[experimental] GaAs: zone-centre LO phonon = 290.5 cm⁻¹
[experimental] Ga0.514In0.486P (film, GaP-like mode, disordered alloy, 298 K): zone-centre LO phonon = 380.1 cm⁻¹
[experimental] CdSe (hexagonal, E1, in the basal plane, 300 K): zone-centre LO phonon = 212 cm⁻¹
[experimental] In0.53Ga0.47As (film, GaAs-like mode, 1.43 um film on InP, 80 K): zone-centre LO phonon = 274 cm⁻¹